LuRh2
Band-gap energy: 0 eV

LuCu2Si2
Band-gap energy: 0 eV